Values from experiment

Experiment gives EuBr3 (orthorhombic) a density of 5.4 g/cm³.

Experiments find that MnF3(H2O)3 (R-3, powder, NiSnCl6(H2O)6 (I6_1) type, X-ray density) has a density of 2.114 g/cm³.

Experiment gives CaBa(CO3)2 (alstonite, natural, about 10% Sr on Ba site) a density of 3.72 g/cm³.

Experiments find that Ni0.776Fe0.224 (78.5 wt% Ni permalloy) has a density of 8.6 g/cm³.

Experiment gives Ge (printed as relative density) a density of 5.32 g/cm³.

Experiment gives SiC (ceramic, typical engineering ceramic) a density of 3.2 g/cm³.

Experiment gives Pd3Pb2S2 (laflammeite, monoclinic, natural mineral, calculated from X-ray cell) a density of 9.41 g/cm³.

Experiments find that Au (printed as specific gravity) has a density of 19.5 g/cm³.

Experiment gives S (α, orthorhombic, 293 K) a density of 2.07 g/cm³.

Experiment gives AgHoSe2 (tetragonal, AgYbS2 type) a density of 7.42 g/cm³.

Experiments find that BeAl2O4 (chrysoberyl, from specific gravity) has a density of 3.75 g/cm³.

Experiment gives ZrSiO4 (amorphous, low-type natural zircon) a density of 4 g/cm³.

Experiment gives Na (P63/mmc, hcp (A3), 5 K) a density of 1.009 g/cm³.

Experiments find that TlBr (cubic, 290.3 K) has a density of 7.557 g/cm³.

Experiments find that Cu (printed as relative density) has a density of 8.9 g/cm³.

Experiments find that CsZnYbS3 (calculated from X-ray cell, 153 K) has a density of 4.924 g/cm³.

Experiments find that Sn (near STP) has a density of 7.287 g/cm³.

Experiments find that MgF2 (P42/mnm) has a density of 3.176 g/cm³.

Experiments find that Pb5(VO4)3Cl (vanadinite) has a density of 6.88 g/cm³.

Experiments find that Pb3Te0.5Ga3Si2.5O14 (trigonal) has a density of 6.408 g/cm³.

Experiment gives SiN (silicocyanogen, (Si2N2)x) a density of 3.17 g/cm³.

Experiment gives FeTiO3 (ilmenite, specific gravity of mineral) a density of 4.7 g/cm³.

Experiment gives Se (amorphous, approximate) a density of 4.3 g/cm³.

Experiments find that SiO2 (amorphous, film, deposited from SiCl2H2 + N2O at 900 C, contains Cl) has a density of 2.2 g/cm³.